| composition | hole mobility [cm²/(V s)], lab-measured |
|---|---|
| SiC (3C, 300 K) | 30 |
| Si (2.5e+16 carriers per cm³, p-type, Ga-doped, Hall) | 259 |
| Si (conductivity below 0.03 S/cm at 300 K, Hall, 300 K) | 350 |
| Cd0.97Ag0.03Cr2Se4 (Fd-3m, spinel, p-type, Ag-doped, Hall, 300 K) | 39 |
| Sb2Te3 (film, 1.7e+19 carriers per cm³, 67 nm thick film, 43.1 nm grains, Hall, 298 K) | 229 |
| GaSb (cubic, 300 K) | 1000 |
| CdTe (F-43m, zincblende, 300 K) | 60 |
| Ba7.83Ga15.81Sn30.36 (I-43m, 6.3e+19 carriers per cm³, type-VIII clathrate, p-type, Ga flux, Hall, 300 K) | 14 |
| Al0.33Ga0.67As (film, 1.3e+18 carriers per cm³, Be-implanted p-type, annealed 900 C 5 s, Hall, 298 K) | 95 |
| CdSb (300 K) | 400 |
| Ga0.40In0.60P0.15As0.85 (F-43m, zincblende, acceptor concentration 1e17 cm-3, 300 K) | 150 |
| CdS (P63mc, wurtzite) | 30 |